Laboratory data

composition, source, elastic constant C11 [GPa]
"TeO2 (tetragonal, 298 K)", experimental, 53.2
KI (300 K), experimental, 27.1